formula, source, Grüneisen parameter
"Kr (Fm-3m, fcc, average over all phonon modes)", experimental, 3
"KBr (Fm-3m, NaCl structure, high-temperature limit)", experimental, 1.49
SiO2 (quartz), experimental, 0.667
CsBr (283 K), experimental, 2
"Cd (P63/mmc, hcp, 293 K)", experimental, 2.2
Re (close-packed), experimental, 2.6
K, experimental, 1.15
Th, experimental, 1.26
Al, experimental, 2.14
Ca (fcc), experimental, 1.09
"NaCl (from measured bulk modulus, expansion and heat capacity, 449 K)", experimental, 1.646
BeO (298 K), experimental, 1.19